Experimental results

## Fe0.61Al0.39 (B2, formation enthalpy)
Experimental results
vacancy formation energy: 0.98 eV

## Ni (fcc)
Experimental results
vacancy formation energy: 1.8 eV

## Nb (Im-3m, bcc)
Experimental results
vacancy formation energy: 2.6 eV

## Al
Experimental results
vacancy formation energy: 0.73 eV

## Au (mono-vacancy, room-temperature value, corrected for di-vacancies, 298 K)
Experimental results
vacancy formation energy: 0.87 eV

## Na (Im-3m, bcc)
Experimental results
vacancy formation energy: 0.34 eV

## Ni (Fm-3m, fcc, for Ni)
Experimental results
vacancy formation energy: 1.8 eV

## Au (Fm-3m, fcc)
Experimental results
vacancy formation energy: 0.87 eV

## Cu (activation enthalpy, monovacancy)
Experimental results
vacancy formation energy: 1.3 eV

## Ge (from quenched-in acceptor density)
Experimental results
vacancy formation energy: 1.9 eV

## Rb
Experimental results
vacancy formation energy: 0.27 eV

## KCl (single cation vacancy, for K, 523 to 623 K)
Experimental results
vacancy formation energy: 0.7 eV

## CoGa (Pm-3m, CsCl type (B2), formation enthalpy, vacancy on Co sublattice, for Co)
Experimental results
vacancy formation energy: 0.23 eV

## Zn (P63/mmc, hcp)
Experimental results
vacancy formation energy: 0.53 eV

## Al (fcc, monovacancy)
Experimental results
vacancy formation energy: 0.66 eV

## Cd
Experimental results
vacancy formation energy: 0.41 eV

## Ni (fcc)
Experimental results
vacancy formation energy: 1.7 eV

## Fe (Im-3m, α (bcc))
Experimental results
vacancy formation energy: 1.6 eV

## Cu (monovacancy)
Experimental results
vacancy formation energy: 1.3 eV

## Cu (formation entropy assumed 1.5k)
Experimental results
vacancy formation energy: 1.2 eV

## Mg (hcp, for Mg)
Experimental results
vacancy formation energy: 0.79 eV

## W (bcc)
Experimental results
vacancy formation energy: 4 eV

## Ni
Experimental results
vacancy formation energy: 1.7 eV